Values from experiment

Experiments find that PdPS (PdPS type, 298 K) has a unit cell of c = 5.693 Å.
Experiment gives Pb9As4S15 (R3m, gratonite) a unit cell of a = 17.701 Å, c = 7.792 Å.